Experiments find that Li2Mg5 (congruent maximum of Li-Mg solid solution, not an established compound) has a melting point of 592 °C. Experiment gives SeO2 (under pressure) a melting point of 340 °C. Experiments find that Ag2Te (maximum of liquidus curve) has a melting point of 955 °C. Experiment gives Be2C (cubic) a melting point of 2130 °C. Experiments find that LiF (approximate) has a melting point of 847 °C. Experiment gives PbSiO3 a melting point of 764 °C. Experiments find that Rh (Fm-3m, cubic close packed) has a melting point of 1970 °C. Experiment gives Nd a melting point of 1010 °C. Experiments find that BaPbTe2O6 (incongruent) has a melting point of 561 °C. Experiments find that MnSiO3 (rhodonite) has a melting point of 1320 °C. Experiment gives H2O (ice, at 101.325 kPa, air-saturated water) a melting point of 0 °C. Experiment gives Mo (bcc) a melting point of 2620 °C. Experiment gives Ra a melting point of 700 °C. Experiment gives Cu2O a melting point of 1240 °C. Experiment gives GaPu (incongruent) a melting point of 970 °C. Experiment gives SiH4 a melting point of -185 °C. Experiments find that NaV(SO4)2(H2O)12 (cubic alum, melts in its water of crystallization) has a melting point of 9 °C. Experiments find that ZrO2 (rounded to nearest 100 °C) has a melting point of 2700 °C. Experiment gives Au2Al a melting point of 624 °C. Experiment gives BaFeF4 (Cmc21) a melting point of 720 °C. Experiment gives Pu a melting point of 646 °C. Experiment gives CdTe a melting point of 1100 °C. Experiment gives TiS (hexagonal) a melting point of 1930 °C. Experiments find that YCl3 (monoclinic) has a melting point of 721 °C.